Values from experiment

Q: What cohesive energy has been measured for Y (enthalpy of atomization at 298 K, 298 K)?
A: 101.5 kcal/mol.

Q: What cohesive energy has been measured for Ni (298 K)?
A: 102.9 kcal/mol.

Q: What cohesive energy has been measured for Te (enthalpy of atomisation at 298 K, 298 K)?
A: 47 kcal/mol.

Task: give the experimental result for Na (atomisation enthalpy at 298 K, 298 K).
Answer: cohesive energy 25.98 kcal/mol